{"formula": "Li2MgTi0.6(Mg0.3333Ta0.6667)0.4O4 (ceramic, rock salt, at microwave frequency)", "source": "measured", "static permittivity": 15.73}
{"formula": "Ta2O5 (film, orthorhombic, at 100 kHz, 100 nm thick, annealed at 750 C, (200) preferred orientation, 298 K)", "source": "measured", "static permittivity": 51.8}
{"formula": "Pb(Mn0.02Nb0.04Zr0.4888Ti0.4512)O3 (film, perovskite, at 1 kHz, sputtered 0.3 um film, 298 K)", "source": "measured", "static permittivity": 844}
{"formula": "AlN (film, sputtered on Pt/Si3N4/SiO2/Si)", "source": "measured", "static permittivity": 10.4}
{"formula": "Bi12TiO20 (I23, sillenite)", "source": "measured", "static permittivity": 48}
{"formula": "Al2O3 (film, gaseously anodized)", "source": "measured", "static permittivity": 8.5}
{"formula": "Na0.45Bi0.475K0.025Ba0.05TiO3 (ceramic, at 1 kHz)", "source": "measured", "static permittivity": 1519}
{"formula": "Sr0.5Ba0.5Nb2O6 (tetragonal (4mm), along c)", "source": "measured", "static permittivity": 282}
{"formula": "K0.475Na0.475Sr0.05Nb0.95Ti0.05O3 (ceramic, perovskite, 298 K)", "source": "measured", "static permittivity": 950}
{"formula": "BaTiO3 (polycrystal, randomly oriented crystals, low frequency, 298 K)", "source": "measured", "static permittivity": 1200}
{"formula": "Bi0.5Na0.5Ti0.33Fe0.33Nb0.33O3 (ceramic, 298 K)", "source": "measured", "static permittivity": 480}
{"formula": "In0.47Ga0.53As", "source": "measured", "static permittivity": 13.9}